Reported measurements

In the laboratory, Sc2Sb4O9 (tetragonal) shows a unit cell of a = 10.051 Å, c = 8.544 Å.